{"formula": "Si (enthalpy of formation of gaseous atoms)", "source": "experimental", "cohesive energy [kcal/mol]": 110}